Experiment gives KI (298 K) a standard entropy of 106.05 J/(mol K).